Values from experiment

formula	thermal conductivity (experimental) [W/(cm K)]
Sn (I41/amd, β (white tin), in the basal plane, 273.2 K)	0.759
SiO2 (quartz, recommended values, high purity, in the basal plane, 600 K)	0.034
Ta (2000 K)	0.69
Cu (99.999% pure, 30 K)	40
Au (fcc)	2.93
KH2PO4 (at 273 or 293 K, in the basal plane)	0.02
B12As2 (rhombohedral)	1.2
Ge (Fd-3m, diamond, 77 K)	3